Measured properties

compound & method & valence band width [eV] \\
\hline
InAs (Γ1 valence band minimum below valence band top) & experiment & 12.3 \\
C (Fd-3m, diamond) & experiment & 21 \\